{"formula": "Ni2.42Ti0.74Si0.05O4 (Fd-3m, powder, defect spinel)", "source": "lab-measured", "density [g/cm³]": 5.58}
{"formula": "Cu (given as specific gravity, 293 K)", "source": "lab-measured", "density [g/cm³]": 8.92}
{"formula": "CrBr2 (monoclinic, 298 K)", "source": "lab-measured", "density [g/cm³]": 4.236}
{"formula": "TeCl4 (monoclinic, 298 K)", "source": "lab-measured", "density [g/cm³]": 3}
{"formula": "Se (red, 298 K)", "source": "lab-measured", "density [g/cm³]": 4.5}
{"formula": "Ca4MgAl4(PO4)6(OH)4(H2O)12 (C2, montgomeryite, calculated from X-ray cell)", "source": "lab-measured", "density [g/cm³]": 2.523}
{"formula": "As2S3 (monoclinic)", "source": "lab-measured", "density [g/cm³]": 3.48}
{"formula": "Ce (Fm-3m, β, fcc, calculated from cell dimensions)", "source": "lab-measured", "density [g/cm³]": 6.81}
{"formula": "Al2O3 (R-3c, α, theoretical (fully dense))", "source": "lab-measured", "density [g/cm³]": 3.98}
{"formula": "NaFe3Al6(BO3)3Si6O18(OH)4 (R3m, schorl, calculated from cell)", "source": "lab-measured", "density [g/cm³]": 3.3}
{"formula": "Ca2Mn3(PO4)3O2(H2O)3 (P21/c, pararobertsite, calculated from X-ray cell)", "source": "lab-measured", "density [g/cm³]": 3.21}
{"formula": "TiO2 (powder, rutile, pigment, specific gravity)", "source": "lab-measured", "density [g/cm³]": 4.2}